Reported measurements

composition & method & activation energy of diffusion [kJ/mol] \\
\hline
Ti (polycrystal, β, second (low-Q) term of two-exponential fit, for Cu, 1233 to 1733 K) & experiment & 122.3 \\
Si (for Si, 1400 to 1700 K) & experiment & 483 \\
Pb0.129Tl0.871 (polycrystal, for Tl, 479 to 596 K) & experiment & 106.9 \\
UO2 (from apparent diffusivity, >90% dense, reactor irradiated, for I, 1723 to 2023 K) & experiment & 510 \\
Fe (Im-3m, α, just below 900 C, for C) & experiment & 80 \\
W (volume diffusion, for Th) & experiment & 502.8 \\
Nb (for Nb, 1150 to 2700 K) & experiment & 402 \\
W (bcc, self-diffusion, for W) & experiment & 600 \\
Zn (for Zn) & experiment & 88 \\
Mo0.23Ni0.77 (polycrystal, for Ni, 1373 to 1573 K) & experiment & 198.5 \\
Nb (for Ni, 1223 to 2363 K) & experiment & 270 \\
Fe (fcc, for Ni) & experiment & 281 \\